Values from experiment

Sn (labelled c_v in source, 293 K) | lab-measured | heat capacity 27 J/(mol K)
TiO2 (I41/amd, anatase, 298.15 K) | lab-measured | heat capacity 55 J/(mol K)
KTa0.63Nb0.37O3 (cubic, average over the cubic phase, above 282 K) | lab-measured | heat capacity 106 J/(mol K)
Tc (298.15 K) | lab-measured | heat capacity 25 J/(mol K)
MgCl2(H2O)6 (solid) | lab-measured | heat capacity 323 J/(mol K)
Pb (at about 50 C, 323 K) | lab-measured | heat capacity 27 J/(mol K)
Se (from tabulated Cp(T) polynomial fit, 298 K) | lab-measured | heat capacity 25 J/(mol K)
Si (298 K) | lab-measured | heat capacity 20 J/(mol K)
KClO3 (mean over range, previously fused, 289 to 371 K) | lab-measured | heat capacity 107 J/(mol K)
V2O3 (298.15 K) | lab-measured | heat capacity 105 J/(mol K)
Cr (293 K) | lab-measured | heat capacity 23 J/(mol K)
PbO (yellow, orthorhombic, 298 K) | lab-measured | heat capacity 46 J/(mol K)
ZnSe (CVD material, 296 K) | lab-measured | heat capacity 49 J/(mol K)
MgAl2O4 (Fd-3m, ceramic, spinel, 293 K) | lab-measured | heat capacity 125 J/(mol K)
Pr6O11 (298 K) | lab-measured | heat capacity 388 J/(mol K)
Pr (298 K) | lab-measured | heat capacity 27 J/(mol K)
Os (298 K) | lab-measured | heat capacity 25 J/(mol K)
Ge (diamond, 298 K) | lab-measured | heat capacity 23 J/(mol K)
Fe (labelled as constant-volume specific heat, 300 K) | lab-measured | heat capacity 25 J/(mol K)
VCoSb (polycrystal, half-Heusler, 298 K) | lab-measured | heat capacity 74 J/(mol K)
Na (Im-3m, bcc, 298 K) | lab-measured | heat capacity 28 J/(mol K)
Al2O3 (γ, 298.15 K) | lab-measured | heat capacity 83 J/(mol K)
Ni (α, 298 K) | lab-measured | heat capacity 26 J/(mol K)
CuSO4(H2O)3 (bonattite, 298 K) | lab-measured | heat capacity 205 J/(mol K)